Experimental results

According to lab measurements, CaTiSiO5 (sphene) has a heat of fusion of 124 kJ/mol.
According to lab measurements, Li has a heat of fusion of 2.9 kJ/mol.